Experimental results

Cu (200 K) | lab-measured | thermal conductivity 410 W/(m K)
Cu0.805Zn0.195 (Fm-3m, α (fcc)) | lab-measured | thermal conductivity 137 W/(m K)